Take the band gap of AgCd₂GaSe₄ to be 1.7 eV. The band gap of Na₂Ga₂SnS₆ is around 2.29 eV.